Values from experiment

In the laboratory, Cd (polycrystal, 298 K) shows a shear modulus of 22.56 GPa.